Experimental results

ClF2Sb2F11 by measurement -> melting point 11 °C